Laboratory data

## MgAl2O4 (spinel, listed for 800 °C)
Lab-measured results
linear thermal expansion coefficient: 9 10⁻⁶/K

## Au (273 to 373 K)
Lab-measured results
linear thermal expansion coefficient: 14.4 10⁻⁶/K